compound	refractive index (measured)
MgHBO3 (C2221, at 589 nm, szaibelyite, least principal value)	1.58
Ca3Al2(OH)12 (Ia-3d, at 589 nm, katoite, synthetic)	1.605
Ca3PbZn4(SiO4)4 (P21/m, at 589 nm, esperite, middle principal value)	1.77
Ca4Al2O7(H2O)13 (at 589 nm, along c)	1.52
KFe3(SO4)2(OH)6 (at 589 nm, jarosite, anisotropic crystal)	1.82
Zr(SO4)2(H2O)4 (at 589 nm, zircosulfate, least principal value)	1.62
KMgF3 (at 632.8 nm)	1.404
YbF3 (film, at 550 nm)	1.52
Mg (P63/mmc, at 589 nm, hcp (A3))	0.37
PbAl3(AsO4)(SO4)(OH)6 (R-3m, at 589 nm, hidalgoite, in the basal plane)	1.73
CaUO2(CO3)2(H2O)5 (at 589 nm, least principal value)	1.536
Ge (at 400 nm, measured in nitrogen atmosphere, 300 K)	4.2